Values from experiment

When MgAl2(SO4)4(H2O)22 (pickeringite) is measured, the unit cell is a = 20.8 Å, b = 24.2 Å, c = 6.18 Å.
Researchers measured NpTe (Fm-3m, NaCl type, 298 K) and found that its unit cell is a = 6.204 Å.
When Mg3Si2O5(OH)4 (P63cm, lizardite 2H1) is measured, the unit cell is a = 5.31 Å, c = 14.62 Å.
Researchers measured Ir2Be17 (P6/mmm, hexagonal) and found that its unit cell is a = 4.193 Å, c = 10.89 Å.
Researchers measured BiTeI (CdI2 type (C6)) and found that its unit cell is a = 4.31 Å, c = 6.83 Å.
Researchers measured CaCO3 (aragonite) and found that its unit cell is a = 4.96 Å, b = 7.964 Å, c = 5.738 Å.
When Ag2Pb3Si2S8 (cubic, 298 K) is measured, the unit cell is a = 13.969 Å.
Researchers measured CsHoSiS4 (orthorhombic) and found that its unit cell is a = 6.327 Å, b = 6.657 Å, c = 17.671 Å.